Reported measurements

composition	electron mass (measured) [m_e]
SnO2 (density-of-states)	0.3
GaP (zincblende, longitudinal)	4.8
InP (cubic, Gamma valley, low temperature)	0.0795
PbSe (Fm-3m, rock-salt, band edge, L point, transverse)	0.04
Cd3As2 (amorphous, film, isotropic, measured at 4.2 and 20 K in high magnetic field)	0.1
GaAs (band-edge, 290 K)	0.0636
Ge (band curvature mass, one valley, longitudinal, 298 K)	1.588
InAs (F-43m, zincblende, conductivity, 77 K)	0.027
CdSe (P63mc, wurtzite, in the basal plane)	0.13
CdO (Fm-3m)	0.3
Si (density-of-states, all six valleys, 300 K)	1.08
AlAs (cubic, X valley, low temperature, longitudinal)	0.97
PbSe (band edge, longitudinal, 4 K)	0.07
GaAs (lowest conduction band valley)	0.07
CdS (P63mc, wurtzite, 300 K)	0.204
GaAs (averaged effective mass)	0.07